Reported measurements

- CsCl (Pm-3m, CsCl type, X-ray density, 293 K): density (measured) 3.99 g/cm³
- Sb2S3 (black, orthorhombic, 298 K): density (measured) 4.64 g/cm³